By experiment, one obtains for CrVAlC (211 MAX phase) a thermal conductivity of 18 W/(m K).

By experiment, one obtains for MgO (298 K) a thermal conductivity of 52 W/(m K).

Measurements on SiC (polycrystal, dense; approximate, 973 K) yield a thermal conductivity of 100 W/(m K).

By experiment, one obtains for Be (standard conditions) a thermal conductivity of 200 W/(m K).

By experiment, one obtains for Cu (polycrystal, annealed, commercial purity conductor, 293 K) a thermal conductivity of 386 W/(m K).

Measurements on Cr5Si3 (293 K) yield a thermal conductivity of 11 W/(m K).

Measurements on Ru (373 K) yield a thermal conductivity of 117 W/(m K).

By experiment, one obtains for NaCl (polycrystal, rock salt, rock salt pressed at 8,000 atm, 83 K) a thermal conductivity of 18 W/(m K).

Measurements on SiO2 (quartz, in the basal plane, 473 K) yield a thermal conductivity of 4 W/(m K).

By experiment, one obtains for Si0.8Ge0.2P0.02 (polycrystal, 2.2e+20 carriers per cm³, n-type, nanostructured, hot pressed, 10-20 nm grains, 300 K) a thermal conductivity of 2.5 W/(m K).

By experiment, one obtains for C (graphite, along c, 298 K) a thermal conductivity of 10 W/(m K).

By experiment, one obtains for SiC (ceramic, 98% SiC with 1-2% Si, 2-5% porosity, 1273 K) a thermal conductivity of 21 W/(m K).